Values from experiment

- ZrC (Fm-3m, NaCl type, 296 K): unit cell (experimental) a = 4.68 Å
- ZnAs2 (monoclinic): unit cell (experimental) a = 9.29 Å, b = 7.69 Å, c = 8.01 Å
- KFe3(FeSi3O10)(OH)2 (ferriannite, monoclinic): unit cell (experimental) a = 5.43 Å, b = 9.4 Å, c = 10.34 Å
- Al2O3 (θ, β-Ga2O3 type): unit cell (experimental) b = 2.91 Å